Measured properties

- Dy2Sn2O7 (Fd-3m, pyrochlore): unit cell (experimental) a = 10.389 Å
- MnPt (P4/mmm, CuAuI type, face-centred tetragonal cell, 298 K): unit cell (experimental) a = 4 Å, c = 3.67 Å
- PrAs (Fm-3m, NaCl structure): unit cell (experimental) a = 6.027 Å
- Ag0.85Sn0.15 (P63/mmc, ζ, Mg type): unit cell (experimental) a = 2.939 Å, c = 4.786 Å
- GaSb (F-43m, zincblende, 298 K): unit cell (experimental) a = 6.096 Å
- MoS2 (monolayer): unit cell (experimental) a = 3.17 Å
- Na7BaNbTi2(Si2O7)2(PO4)O4F (bornemanite): unit cell (experimental) c = 48.2 Å
- RhSn (P213, FeSi type (B20)): unit cell (experimental) a = 5.12 Å
- EuCrO3 (orthorhombic): unit cell (experimental) b = 5.515 Å
- IrSb3 (skutterudite, 298 K): unit cell (experimental) a = 9.253 Å
- KMg3(AlSi3O10)F2 (fluorophlogopite 3T, synthetic): unit cell (experimental) a = 5.31 Å, c = 29.943 Å
- RhSbS (pyrite type, ordered, 298 K): unit cell (experimental) a = 6.027 Å
- MnP (B31): unit cell (experimental) a = 5.917 Å, b = 5.259 Å, c = 3.173 Å
- ZrO2 (tetragonal, high-temperature phase): unit cell (experimental) a = 5.074 Å, c = 5.16 Å
- Cs5Cu3Cl6I2: unit cell (experimental) a = 16.896 Å, b = 9.14 Å, c = 14.033 Å
- NaAlSi3O8 (albite): unit cell (experimental) a = 8.144 Å, b = 12.787 Å, c = 7.16 Å
- NiP3 (Im-3, skutterudite): unit cell (experimental) a = 7.816 Å
- PtI3: unit cell (experimental) a = 6.735 Å, b = 12.061 Å, c = 13.313 Å
- Cs3Sc2Br9 (P63/mmc, powder, Cs3Cr2Cl9 type): unit cell (experimental) a = 7.68 Å, c = 19.26 Å
- Cd2Fe2F6S (cubic): unit cell (experimental) a = 10.895 Å
- In (face-centered tetragonal, face-centered tetragonal cell): unit cell (experimental) a = 4.59 Å, c = 4.94 Å
- BaFe7O11 (Y, 298 K): unit cell (experimental) a = 5.9 Å, c = 43.6 Å
- NaTbO2 (cubic, disordered NaCl type): unit cell (experimental) a = 4.819 Å
- Cu2NiGeS4 (orthorhombic): unit cell (experimental) a = 5.332 Å